distrontium iridium tetroxide
Band gap: 0.62 eV

B2Ir3Th
Band gap: 0 eV